Laboratory data

Researchers measured GdMnO3 (film, orthorhombic, 44 nm film on (110) SrTiO3, thin twinned minority layer, 298 K) and found that its unit cell is a = 5.72 Å. When GdNiSi2 (CeNiSi2 type) is measured, the unit cell is a = 4.025 Å, b = 16.095 Å, c = 3.976 Å.